formula & method & Young's modulus [GPa] \\
\hline
Al2O3 (particulate, typical value) & experiment & 380 \\
Re (hcp) & experiment & 463 \\
Si ((100) face, undoped, indentation on (100)) & experiment & 165 \\
As0.1Se0.9 (amorphous) & experiment & 11 \\
SiO2 (amorphous, film, thermally grown oxide, guide value, 298 K) & experiment & 73 \\
Cu (Fm-3m, polycrystal, fcc, 298 K) & experiment & 128 \\
Mo (bulk material, 298 K) & experiment & 338 \\
Co & experiment & 206.84 \\
Fe (strong wire, along its axis) & experiment & 220 \\
SiC (ceramic, commercial grade SA) & experiment & 454.7 \\
SiC (ceramic, substrate ceramic) & experiment & 390 \\
H2O (ice, polycrystal average from single-crystal values) & experiment & 9.65 \\
Cd (293 K) & experiment & 60 \\
B4C (ceramic, density 2.51 g/cm3) & experiment & 440 \\
Pt (polycrystal, 293 K) & experiment & 171 \\
W (773 K) & experiment & 393 \\